Laboratory data

Cu0.92Al0.08 (for Al) | experimental | diffusion prefactor D0 0.375 cm²/s